YCrO3 (powder, weak ferromagnetism below TN) by measurement -> Néel temperature 139 K
CeB6 by measurement -> Néel temperature 2.1 K
CoBr2(H2O)2 by measurement -> Néel temperature 9.5 K
GdAg0.5Au0.5 by measurement -> Néel temperature 138 K